Values from experiment

Task: give the experimental result for SiO2 (at 630 nm, quartz, r11).
Answer: Pockels coefficient 0.29 pm/V